Laboratory data

composition & method & melting point [°C] \\
\hline
Dy2Sn3Se9 (incongruent) & experiment & 650 \\
Lu2Si2O7 (C2/m, thortveitite, Ce-doped) & experiment & 1900 \\
FeI2 & experiment & 570 \\
SO3 (β, metastable form) & experiment & 32 \\
LiBeF3 & experiment & 377 \\
Pu2O3 & experiment & 2080 \\
KHSO4 & experiment & 197 \\
LiClO3 (α) & experiment & 128 \\
B4C (incongruent) & experiment & 2450 \\
DyBr3 & experiment & 880 \\
Ca(NO3)2(H2O)4 (hydrate loses water, 4 to 2) & experiment & 40 \\
KAlSi2O6 (leucite, approximate) & experiment & 1680 \\
MgFe2O4 (approximate value) & experiment & 1720 \\
K2CO3 (β) & experiment & 900 \\
Nd (β) & experiment & 1020 \\
MgFe2O4 (spinel) & experiment & 1750 \\